Experimental results

By experiment, one obtains for SrSe (Fm-3m, NaCl type, indirect, X conduction band to Γ valence band, 2 K) a band gap of 3.81 eV.
Measurements on Si (n-type) yield a band gap of 1.1 eV.
By experiment, one obtains for C (Fd-3m, diamond, indirect, 300 K) a band gap of 5.5 eV.
Measurements on CdSb (indirect, infrared absorption edge) yield a band gap of 0.42 eV.
Measurements on AlAs (F-43m, zinc blende, indirect, 300 K) yield a band gap of 2.15 eV.
By experiment, one obtains for InAs (F-43m, zincblende, 0 K) a band gap of 0.41 eV.
By experiment, one obtains for Sm2FeTaO7 a band gap of 2.0 eV.
Measurements on InP (F-43m, zincblende, direct, approximate) yield a band gap of 1.35 eV.